Experiment gives Ca3Mg(SiO4)2 (at 589 nm, merwinite) a refractive index of 1.711. Experiment gives Mg3V6O13 (at 589 nm, greatest principal value) a refractive index of 2.56. Experiment gives LiTaO3 (at 630 nm, along c, 298 K) a refractive index of 2.188. Experiments find that SiC (at 589 nm, hexagonal, along c, 298 K) has a refractive index of 2.69. Experiments find that CaMn6Si3O16(H2O)7 (at 589 nm, bostwickite, middle principal value) has a refractive index of 1.798. Experiments find that Mn3CaNaHSi5O15 (at 589 nm, marsturite, least principal value) has a refractive index of 1.686. Experiments find that GaAs (at photon energy near the band gap, 300 K) has a refractive index of 3.6. Experiment gives KCl a refractive index of 1.509. Experiments find that Ca2Mg5Si8O22(OH)2 (at 589 nm, tremolite, middle principal value) has a refractive index of 1.613. Experiments find that NaPuF4 (middle principal value) has a refractive index of 1.552. Experiments find that HgO (at 589 nm, least principal value) has a refractive index of 2.37. Experiments find that CaF2 (Fm-3m, at 1571.5 nm, fluorite, relative to air, 293 K) has a refractive index of 1.426. Experiments find that Ca2Fe(CN)6(H2O)12 (at 589 nm, triclinic, middle principal value) has a refractive index of 1.582. Experiments find that Be3Al2Si6O18 (at 589.3 nm, along c) has a refractive index of 1.5711. Experiments find that AsS (at 671 nm, realgar, lithium light, greatest principal value) has a refractive index of 2.61. Experiments find that ZnSiAs2 (at 10000 nm, in the basal plane, 298 K) has a refractive index of 3.181.